[measured] Cu0.874Be0.126 (polycrystal, quenched from 800 C, 298 K): Young's modulus = 118 GPa
[measured] KPb2Cl5 (P21/c, E1, along axis 1, approximate): Young's modulus = 29.9 GPa